In the laboratory, Y2Ni15 shows a saturation moment per atom of 0.13 μB. According to lab measurements, GdAl1.55Ni0.45 (4.2 K) has a saturation moment per atom of 2 μB. In the laboratory, Ni (fcc) shows a saturation moment per atom of 0.62 μB. According to lab measurements, Tb (P63/mmc, hcp, saturation moment along easy axis, along b) has a saturation moment per atom of 9.3 μB. According to lab measurements, Ho (P63/mmc, hcp, 0 K) has a saturation moment per atom of 10 μB. According to lab measurements, Cu2MnIn (Fm-3m, L2_1 Heusler) has a saturation moment per atom of 1 μB. According to lab measurements, YCo5 (P6/mmm, CaCu5 type, 1.4 K) has a saturation moment per atom of 1.4 μB. According to lab measurements, BaFe12O19 has a saturation moment per atom of 0.62 μB. According to lab measurements, Gd (0 K) has a saturation moment per atom of 7.6 μB. In the laboratory, SmNi4B shows a saturation moment per atom of 0.04 μB. In the laboratory, GdCo2Cu3 (4.2 K) shows a saturation moment per atom of 0.73 μB. According to lab measurements, Tb3Fe27.0Cr2.0H2.8 (C2/m, powder, 298 K) has a saturation moment per atom of 0.95 μB. In the laboratory, PtMnSb (F-43m, C1b, slowly cooled from 850 C, ordered, 0 K) shows a saturation moment per atom of 1.4 μB. According to lab measurements, Ba2Co2Fe12O22 (R-3m, Y-type hexaferrite, 0 K) has a saturation moment per atom of 0.26 μB. According to lab measurements, Nd0.5Gd1.5Fe16Co (R-3m, powder, Th2Zn17 type, 300 K) has a saturation moment per atom of 1.5 μB. According to lab measurements, Co2TiSn has a saturation moment per atom of 0.5 μB. In the laboratory, BaFe11.5Sb0.5O19 (P63/mmc, polycrystal, magnetoplumbite (M type), oriented polycrystal, along the orientation direction, 0 K) shows a saturation moment per atom of 0.44 μB. According to lab measurements, Co0.05(LiNb)0.95O3 (film, Co-implanted LiNbO3 surface layer, oxygen-deficient (O3-delta), 298 K) has a saturation moment per atom of 0.013 μB. In the laboratory, NdFe12B6 (R-3m, SrNi12B6 type, metastable hexagonal phase) shows a saturation moment per atom of 1 μB. In the laboratory, Mn1.63Ti1.37O4 (Fd-3m, spinel) shows a saturation moment per atom of 0.2 μB. In the laboratory, Ti9Fe2Ru18B8 (at 7 T, 5 K) shows a saturation moment per atom of 0.032 μB. In the laboratory, GdFe3 shows a saturation moment per atom of 0.4 μB. According to lab measurements, Co2FeSi (Fm-3m, film, L2_1, 68 nm (110) film on Al2O3(11-20), 300 K) has a saturation moment per atom of 1.2 μB. According to lab measurements, Co3Sn2S2 (R-3m, shandite) has a saturation moment per atom of 0.12 μB. According to lab measurements, Eu8Ga16Ge30 (I-43m, type-VIII clathrate) has a saturation moment per atom of 1 μB. According to lab measurements, Ti8Mn3Ru18B8 (at 7 T, 5 K) has a saturation moment per atom of 0.015 μB. According to lab measurements, CuCr2O4 (spinel, at 7.4 kG, 4.2 K) has a saturation moment per atom of 0.1 μB. In the laboratory, Ni0.946Au0.054 (quenched solid solution, from saturation magnetisation extrapolated to 0 K, 0 K) shows a saturation moment per atom of 0.57 μB. In the laboratory, Co (film, fcc, 3 ML film between Ag layers, 5 K) shows a saturation moment per atom of 1.6 μB. According to lab measurements, GdCo2B2 (at 7 T, 4.2 K) has a saturation moment per atom of 1.4 μB. According to lab measurements, Co2FeAl0.3Si0.7 (film, Heusler, epitaxial film, low temperature) has a saturation moment per atom of 1.2 μB. According to lab measurements, MnCr2O4 (spinel) has a saturation moment per atom of 0.21 μB.